Measured properties

| compound | density [g/cm³], lab-measured |
|---|---|
| Na3Sb (P63/mmc, Na3As type) | 2.7 |
| Be (at STP) | 1.8 |
| Sn21Cl16(OH)14O6 (R32) | 4.4 |
| In (face-centered tetragonal, 298 K) | 7.3 |
| AgIO4 | 5.6 |
| RbSm(SO4)2(H2O)4 (P21/c, powder, monoclinic) | 3.1 |
| Bi0.85Sm0.15FeO3 (ceramic, X-ray density, nominal composition, minor impurity phases present) | 8.3 |
| Pb46Bi54S127 (cannizzarite) | 7 |